Laboratory data

According to lab measurements, UBe13 (Fm-3c, NaZn13 type) has a unit cell of a = 10.256 Å.
In the laboratory, Pb8Y6F32O (R-3) shows a unit cell of a = 10.817 Å, c = 19.942 Å.
According to lab measurements, RhGe1.5S1.5 (cubic) has a unit cell of a = 8.275 Å.
In the laboratory, Cu4Sn (δ) shows a unit cell of a = 17.96 Å.
In the laboratory, NdCu4Ag (F-43m, powder, AuBe5 type) shows a unit cell of a = 7.234 Å.
According to lab measurements, RbAl11O17 (beta alumina, ideal formula; beta alumina normally has excess cation) has a unit cell of a = 5.597 Å, c = 22.88 Å.
According to lab measurements, Mg2Al4SiO10 (sapphirine-2M) has a unit cell of a = 9.814 Å, b = 14.438 Å, c = 9.957 Å.
In the laboratory, Pr2F(AuF4)5 (P41212) shows a unit cell of a = 8.301 Å, c = 25.885 Å.
According to lab measurements, WO3 (powder, γ, commercial powder) has a unit cell of a = 7.299 Å, b = 7.537 Å, c = 7.689 Å.
According to lab measurements, Ag0.52Ga0.52Ge0.48S2 (annealed at 450 C and quenched) has a unit cell of a = 12.028 Å, b = 22.95 Å, c = 6.879 Å.
In the laboratory, Ag4Li2P6O18(H2O)2 shows a unit cell of a = 8.408 Å, b = 7.602 Å, c = 7.566 Å.
In the laboratory, Cr2O3 (rhombohedral) shows a unit cell of a = 4.959 Å, c = 13.594 Å.
According to lab measurements, Ta2Si (tetragonal) has a unit cell of a = 6.157 Å.
In the laboratory, Na3V2(PO4)2F3 (P42/mnm) shows a unit cell of a = 9.038 Å.
In the laboratory, Mn0.227Pd0.773 (long-period antiphase-domain superstructure) shows a unit cell of a = 3.87 Å, c = 15.48 Å.
In the laboratory, Ni11As8 (tetragonal) shows a unit cell of a = 6.852 Å, c = 21.81 Å.